Laboratory data

C (Fd-3m, diamond, chemically cleaned surface, with Al) | experimental | Schottky barrier for holes 1.9 eV
SiC (P63mc, (0001) face, 4H, annealed at 300 C, with Au) | experimental | Schottky barrier for holes 1.56 eV
C (Fd-3m, diamond, p-type, with Au) | experimental | Schottky barrier for holes 1.57 eV
Si (p-type, approximate value, with Al) | experimental | Schottky barrier for holes 0.6 eV
ZnTe (p-type, with Au) | experimental | Schottky barrier for holes 0.57 eV
GaAs (p-type, 0.8 ML Ga interlayer, with Sb) | experimental | Schottky barrier for holes 0.49 eV
BP (p-type, with Au, 300 K) | experimental | Schottky barrier for holes 0.87 eV
In0.53Ga0.47As (5e+18 carriers per cm³, as-deposited Pt/Ti contact, heavily Zn-doped p-type, effective barrier from thermionic-emission fit, with Ti) | experimental | Schottky barrier for holes 0.13 eV
Al0.48In0.52As (p-type, with Pt) | experimental | Schottky barrier for holes 0.724 eV
GaN (p-type, chemically cleaned, air-exposed, with Al) | experimental | Schottky barrier for holes 2.5 eV
Si (p-type Si, with CoSi2) | experimental | Schottky barrier for holes 0.43 eV
Ge (Fermi level above valence maximum at interface, from Schottky barrier data, with Al) | experimental | Schottky barrier for holes 0.18 eV
Si (p-type, with Pd2Si) | experimental | Schottky barrier for holes 0.378 eV
Zn3P2 (film, p-type film Schottky diode, with Al) | experimental | Schottky barrier for holes 0.75 eV
GaAs (vacuum-cleaved surface, with Au, 298 K) | experimental | Schottky barrier for holes 0.48 eV
GaN (film, p-type, Au/Ni contact annealed 400 C in air, thermionic-emission analysis, with Ni) | experimental | Schottky barrier for holes 0.42 eV
InAs (p-type, 77 K) | experimental | Schottky barrier for holes 0.47 eV
Si (interface Fermi level above valence band maximum, with Au) | experimental | Schottky barrier for holes 0.32 eV
GaAs (p-type, with Ag) | experimental | Schottky barrier for holes 0.5 eV
GaAs ((100) face, 8e+16 carriers per cm³, p-type, Cd-doped, clean oxide-free surface, image-force corrected, with Ag, 298 K) | experimental | Schottky barrier for holes 0.5 eV
Si (p-type, with Be) | experimental | Schottky barrier for holes 0.56 eV
Si (p-type, with Hf) | experimental | Schottky barrier for holes 0.6 eV
GaN (p-type, ion sputtered and annealed, with Ti) | experimental | Schottky barrier for holes 1.83 eV
BaHf0.5Ti0.5O3 (amorphous, film, insulator, valence band maximum below TiN Fermi level, with TiN) | experimental | Schottky barrier for holes 3.4 eV
Si ((100) face, p-type, nonterminated surface, annealed at 460 C, interface silicided, with Hf) | experimental | Schottky barrier for holes 0.5 eV
AgGaSe2 (with Ag) | experimental | Schottky barrier for holes 0.79 eV
Si (p-type, with Al) | experimental | Schottky barrier for holes 0.6 eV
InP ((100) face, p-type, chemically etched surface, ideality factor 1.30, with Al, 300 K) | experimental | Schottky barrier for holes 0.89 eV
SiC (P63mc, (0001) face, 4H, annealed at 300 C, with Au) | experimental | Schottky barrier for holes 1.31 eV
C (film, (111) face, diamond, B-doped p-type, homoepitaxial, with Ni, 300 K) | experimental | Schottky barrier for holes 1.6 eV
Si ((100) face, 1e+17 carriers per cm³, p-type; epitaxial NiSi2, inhomogeneous interface with about 10% facets, with NiSi2) | experimental | Schottky barrier for holes 0.73 eV
SiC ((0001) face, 6H, p-type, not corrected for image-force lowering, with Ti) | experimental | Schottky barrier for holes 2.04 eV